Experimental results

| composition | density [g/cm³], experimental |
|---|---|
| Mn2(AsO4)(OH) (Pnnm, eveite, measured specific gravity) | 3.76 |
| SiO2 (quartz, natural euhedral mineral, typical average) | 2.65 |
| HfB | 12.8 |
| CaSiO3 (wollastonite, natural mineral, near-ideal composition) | 2.902 |
| KB5O8(H2O)4 (santite) | 1.74 |
| Mo3Si | 8.9 |
| Al (polycrystal, commercially pure, hard-worked) | 2.7 |
| TeO (amorphous) | 5.68 |
| LiIO3 (P6322, hexagonal) | 4.502 |
| CaS2O3(H2O)6 (triclinic, 298 K) | 1.872 |
| UO3 (ζ) | 8.86 |
| Hg (R-3m, rhombohedral) | 14.382 |
| CaSO4 (anhydrite) | 2.96 |
| Sb (rounded value, 298 K) | 6.6 |
| CaCuAlSi2O6(OH)3 (C2/m, papagoite, measured specific gravity) | 3.25 |
| KMgCl3(H2O)6 (Pnna, carnallite) | 1.602 |
| KCa(NH2)3 (P21/c) | 1.7 |
| Ca(NO3)2(H2O)4 (α, 298 K) | 1.896 |
| Lu3Al5O12 (Ia-3d, garnet) | 6.695 |
| MgSO4KCl(H2O)3 (kainite) | 2.1 |
| Rb2Mn2(SO4)3 (P213, langbeinite) | 3.546 |
| Ca2SiO4 (larnite, 298 K) | 3.338 |
| Mg(ClO4)2(H2O)6 (orthorhombic) | 1.97 |
| CuI (F-43m, marshite, zincblende) | 5.69 |
| CaMgSi2O6 (diopside, natural gem material, typical value) | 3.29 |
| CuSe (P63/mmc, klockmannite, calculated from X-ray cell) | 6.12 |
| Ca2SiO4 (Pnma, powder, α'H, 1573 K) | 3.107 |
| InNdS3 (Pbam, orthorhombic, directly measured density) | 4.98 |
| Fe (373 K) | 7.8458 |
| InBr3 (monoclinic) | 4.74 |
| Ca3Al2Si3O12 (Ia-3d, grossular) | 3.56 |
| Mg2Al4Si5O18 (Cccm, cordierite, calculated from X-ray cell) | 2.505 |